Values from experiment

compound, source, band gap [eV]
ZnO (hexagonal), experimental, 3.3
"In0.52Al0.48As (film, low-temperature grown, 298 K)", experimental, 1.45